Laboratory data

When SiC (ceramic, hot-pressed) is measured, the shear modulus is 184 GPa.
Researchers measured Ti and found that its shear modulus is 43.5 GPa.
When CaMg(CO3)2 (dolomite, isotropic average, 298 K) is measured, the shear modulus is 45.7 GPa.
Researchers measured CaF2 and found that its shear modulus is 42.5 GPa.
Researchers measured Ca55Mg25Cu20 (amorphous) and found that its shear modulus is 10.81 GPa.
Researchers measured Fe0.65(Ni0.96Mn0.04)0.35 (paramagnetic-state modulus) and found that its shear modulus is 76 GPa.
When ZnO (P63mc, polycrystal, zincite, 99% dense, 298 K) is measured, the shear modulus is 44.2 GPa.
When Li (Im-3m, bcc) is measured, the shear modulus is 4.3 GPa.